Laboratory data

Mg10Si3O14(OH)4 (superhydrous B) by measurement -> density 3327 kg/m³
Sn (approximate) by measurement -> density 7260 kg/m³
Mg (commercially pure) by measurement -> density 1740 kg/m³
NaClO4 by measurement -> density 2530 kg/m³
La0.9Sr0.1Ga0.8Mg0.2O2.85 (theoretical density from lattice constants, 298 K) by measurement -> density 6660 kg/m³
Cu (1000 K) by measurement -> density 8568 kg/m³
In2Si2O7 (C2/m) by measurement -> density 5112 kg/m³
Co (fcc, solid at the melting point, 1768 K) by measurement -> density 8180 kg/m³
Mg (>99% pure) by measurement -> density 1740 kg/m³
Cu (commercial purity, 873 K) by measurement -> density 8680 kg/m³
Mo (standard conditions) by measurement -> density 10200 kg/m³
C (film, diamond, nanocrystalline CVD film) by measurement -> density 3510 kg/m³
La2O3 by measurement -> density 6500 kg/m³
CoSO4(H2O)6 (288 K) by measurement -> density 2019 kg/m³
Cu (800 K) by measurement -> density 8686 kg/m³
Cu (approximate engineering value, 293 K) by measurement -> density 8960 kg/m³
W0.951Re0.049 (W-5 wt% Re, 293.15 K) by measurement -> density 19570 kg/m³
W (cubic, 298 K) by measurement -> density 19254 kg/m³
C (graphite, filament) by measurement -> density 2250 kg/m³
Fe3O4 (magnetite) by measurement -> density 5201 kg/m³
Cu (polycrystal, annealed) by measurement -> density 8910 kg/m³
Cd by measurement -> density 8651 kg/m³
Cu0.9025Zn0.0975 (293 K) by measurement -> density 8800 kg/m³
Pb (100 K) by measurement -> density 11520 kg/m³
C (Fd-3m, diamond, pure, well crystallised) by measurement -> density 3520 kg/m³
Si (600 K) by measurement -> density 2320 kg/m³
Ca3Fe2(SiO4)3 (andradite) by measurement -> density 3859 kg/m³
NaHSO4(H2O) (287 K) by measurement -> density 2103 kg/m³
TiB2 (ceramic, hot-pressed) by measurement -> density 4500 kg/m³
Y (293 K) by measurement -> density 4469 kg/m³
Y0.214Zr0.786O1.893 (cubic, 20 wt% Y2O3) by measurement -> density 5910 kg/m³
KH2PO4 (tetragonal, 298 K) by measurement -> density 2338 kg/m³